Laboratory data

In the laboratory, Ba8Ni3Si43 (clathrate type-I, diffraction) shows a Debye temperature of 511 K.

According to lab measurements, CsI (Pm-3m, CsCl type, diffraction, 298 K) has a Debye temperature of 101 K.

In the laboratory, CuGaSe2 (I-42d, chalcopyrite, low-temperature limit, T to 0 K) shows a Debye temperature of 262 K.

According to lab measurements, Ni has a Debye temperature of 450 K.

In the laboratory, KCl (Fm-3m, NaCl structure, elastic, 298 K) shows a Debye temperature of 236 K.

In the laboratory, Co shows a Debye temperature of 401 K.

In the laboratory, Co (calorimetric) shows a Debye temperature of 443 K.

In the laboratory, MnFeP0.5As0.4Si0.1 (from second-order Doppler shift, Debye model fit) shows a Debye temperature of 350 K.

In the laboratory, Zn (calorimetric) shows a Debye temperature of 329 K.

In the laboratory, Mg (fit at T near theta/2, calorimetric) shows a Debye temperature of 330 K.

In the laboratory, Ag (from specific heat near T = half the Debye temperature, calorimetric) shows a Debye temperature of 220 K.

In the laboratory, Y3Ga5O12 (Ia-3d, garnet, from measured elastic constants, elastic) shows a Debye temperature of 584 K.

According to lab measurements, Au (low-temperature T^3 region, calorimetric) has a Debye temperature of 162 K.

In the laboratory, Na (cast sample, may be mixed bcc and hcp phases after cooling, calorimetric, 0.15 to 1 K) shows a Debye temperature of 156 K.

According to lab measurements, CuZn (Pm-3m, β' (CsCl type), from Mössbauer recoilless fraction, about 49 at.% Zn) has a Debye temperature of 249 K.

In the laboratory, Li (calorimetric, 0 K) shows a Debye temperature of 352 K.